{"formula": "Cr (older Pb reference scale, 150 K)", "source": "experimental", "Seebeck coefficient [μV/K]": 7}
{"formula": "NaCo2O4 (polycrystal)", "source": "experimental", "Seebeck coefficient [μV/K]": 75}
{"formula": "Ti (1000 K)", "source": "experimental", "Seebeck coefficient [μV/K]": -3.1}
{"formula": "Nd (500 K)", "source": "experimental", "Seebeck coefficient [μV/K]": 0}
{"formula": "Cr (older Pb reference scale, 300 K)", "source": "experimental", "Seebeck coefficient [μV/K]": 22}
{"formula": "Bi2Te3 (film, 4.7e+20 carriers per cm³, n-type, sputtered, annealed at 200 C)", "source": "experimental", "Seebeck coefficient [μV/K]": -109}
{"formula": "Pt (573 K)", "source": "experimental", "Seebeck coefficient [μV/K]": -11}
{"formula": "Tm (300 K)", "source": "experimental", "Seebeck coefficient [μV/K]": 1.9}
{"formula": "InP (polycrystal, 2.2e+17 carriers per cm³, n-type, 300 K)", "source": "experimental", "Seebeck coefficient [μV/K]": -300}
{"formula": "V3O5 (metallic phase above the metal-semiconductor transition, rounded characteristic value)", "source": "experimental", "Seebeck coefficient [μV/K]": -20}
{"formula": "Ba8.01Ga16.61Si28.93 (3.2e+21 carriers per cm³, type I clathrate, n-type, 298 K)", "source": "experimental", "Seebeck coefficient [μV/K]": -40}
{"formula": "CdSe (film, 1e+20 carriers per cm³, n-type, approximate value)", "source": "experimental", "Seebeck coefficient [μV/K]": -50}
{"formula": "CuCr2Se4 (Fd-3m, polycrystal, spinel, hot-pressed, over 90% dense, 298 K)", "source": "experimental", "Seebeck coefficient [μV/K]": 25}
{"formula": "InAs (7.4e+16 carriers per cm³, n-type, 300 K)", "source": "experimental", "Seebeck coefficient [μV/K]": -150}
{"formula": "FeSi2 (5e+18 carriers per cm³, β, n-type, grown from Zn solvent, approximate, along [011], 300 K)", "source": "experimental", "Seebeck coefficient [μV/K]": -700}
{"formula": "Au (700 K)", "source": "experimental", "Seebeck coefficient [μV/K]": 3.4}